Laboratory data

Task: give the experimental result for TaC (face centered cubic).
Answer: Poisson's ratio 0.24

Q: What Poisson's ratio has been measured for MnO (Fm-3m, rock salt, Hill average of single-crystal constants, 280 K)?
A: 0.302.

Task: give the experimental result for In (298 K).
Answer: Poisson's ratio 0.46

Task: give the experimental result for SiO2 (α-quartz, adiabatic, Hill average from single-crystal elastic constants, 293 K).
Answer: Poisson's ratio 0.078

Q: What Poisson's ratio has been measured for Au (cubic, 298 K)?
A: 0.4269.

Task: give the experimental result for Al2O3 (293 K).
Answer: Poisson's ratio 0.26

Q: What Poisson's ratio has been measured for Cu (polycrystal, electrolytic tough pitch copper C11000, 298 K)?
A: 0.33.

Task: give the experimental result for W.
Answer: Poisson's ratio 0.278

Task: give the experimental result for Gd3Sc2Ga3O12 (Nd-doped).
Answer: Poisson's ratio 0.28

Task: give the experimental result for Nb.
Answer: Poisson's ratio 0.399

Task: give the experimental result for Ca0.07Ba0.23Co3.95Ni0.05Sb12 (Im-3, polycrystal, skutterudite, 96% dense, 298 K).
Answer: Poisson's ratio 0.22

Q: What Poisson's ratio has been measured for Al2O3 (ceramic, typical value, without microcracks)?
A: 0.25.

Q: What Poisson's ratio has been measured for Ti (single crystal or bulk)?
A: 0.34.

Q: What Poisson's ratio has been measured for SiO2 (quartz, isotropic mean value for mineral)?
A: 0.08.

Q: What Poisson's ratio has been measured for SiC (ceramic, α, sintered, 3.10 g/cm3)?
A: 0.14.

Q: What Poisson's ratio has been measured for Tb (polycrystal, 300 K)?
A: 0.27.